Experimental results

When Ta2O (tetragonal) is measured, the unit cell is a = 6.63 Å, c = 4.75 Å.
When BaCrO4 (hashemite, BaSO4 type) is measured, the unit cell is a = 9.103 Å, b = 5.528 Å, c = 7.331 Å.